ZnSe (2+ ground state, optical photoionization threshold, for Eu, 298 K) was studied experimentally, and its defect level below the conduction band equals 1.9 eV.
As measured, Si (level E109, slow-diffusing, for Hf) is found to have a defect level below the conduction band of 0.22 eV.
As measured, Si (donor, light doping of a few ppm, for As) is found to have a defect level below the conduction band of 0.05 eV.
As measured, Si (substitutional, for Pd) is found to have a defect level below the conduction band of 0.22 eV.
Si (acceptor, for Fe-Zn pair) was studied experimentally, and its defect level below the conduction band equals 0.47 eV.
As measured, CuInS2 (I-42d, roquesite, donor, for Cd) is found to have a defect level below the conduction band of 0.02 eV.
As measured, GaAs (film, apparent thermal activation energy, for EL2 defect) is found to have a defect level below the conduction band of 0.8 eV.
Si (V-V(-) charge state, for divacancy) was studied experimentally, and its defect level below the conduction band equals 0.39 eV.
As measured, Si (double acceptor, V2(-/2-), n-type FZ, He irradiated, for divacancy) is found to have a defect level below the conduction band of 0.23 eV.
As measured, GaN (film, n-type, carbon-related, for C) is found to have a defect level below the conduction band of 3.3 eV.
Si (electron-irradiated n-type epilayer, annealed at 220 C, for vacancy-oxygen complex) was studied experimentally, and its defect level below the conduction band equals 0.16 eV.
Si (for Co) was studied experimentally, and its defect level below the conduction band equals 0.36 eV.
Si (double acceptor, -/--, substitutional, for Zn) was studied experimentally, and its defect level below the conduction band equals 0.47 eV.
As measured, GaP (donor, for Te, 10 K) is found to have a defect level below the conduction band of 0.09 eV.
As measured, Ge (donor, tentative assignment, electron irradiated, for self-interstitial) is found to have a defect level below the conduction band of 0.04 eV.
As measured, Si (donor 0/+, interstitial, for Ti) is found to have a defect level below the conduction band of 0.26 eV.
Si (near Si-SiO2 interface, B-implanted and electron-irradiated, for vacancy-oxygen pair (A center)) was studied experimentally, and its defect level below the conduction band equals 0.16 eV.
As measured, GaAs0.7P0.3 (donor, for S, 77 K) is found to have a defect level below the conduction band of 0.06 eV.
Si (5.1e+17 carriers per cm³, donor, lowered by heavy doping, for P) was studied experimentally, and its defect level below the conduction band equals 0.017 eV.
As measured, C (Fd-3m, film, diamond, shallow donor, deuterated B-doped epilayer, [B] 2-3e17 cm-3, for deuterium-related complex) is found to have a defect level below the conduction band of 0.34 eV.
C (diamond, donor, deuterated boron-doped diamond, ionization energy from n-type conductivity, for deuterium-related shallow donor) was studied experimentally, and its defect level below the conduction band equals 0.34 eV.
As measured, Si (donor, substitutional, dilute limit, for P) is found to have a defect level below the conduction band of 0.045 eV.
As measured, GaAs (double deep donor, EL2, first level, for As antisite (As on Ga site)) is found to have a defect level below the conduction band of 0.75 eV.
As measured, Si (shallow donor, ground state, for Sb) is found to have a defect level below the conduction band of 0.043 eV.
As measured, Si (2-/- transition, for vacancy) is found to have a defect level below the conduction band of 0.09 eV.
As measured, Ge (donor, substitutional, ionization energy, for P) is found to have a defect level below the conduction band of 0.012 eV.
As measured, C (film, diamond, ground state of Si-V 1.681 eV centre, optical, for silicon-vacancy complex, 77 K) is found to have a defect level below the conduction band of 2 eV.
As measured, Si (for Au-Fe complex) is found to have a defect level below the conduction band of 0.35 eV.
GaP (F-43m, zincblende, isoelectronic trap, for Zn-O pair) was studied experimentally, and its defect level below the conduction band equals 0.3 eV.
As measured, GaN (donor, electron trap, neutron irradiated, for Ga interstitial) is found to have a defect level below the conduction band of 0.9 eV.
Ge (donor, for Li, 300 K) was studied experimentally, and its defect level below the conduction band equals 0.009 eV.
As measured, GaAs (double donor, first ionisation level, As on Ga site, for As antisite) is found to have a defect level below the conduction band of 0.75 eV.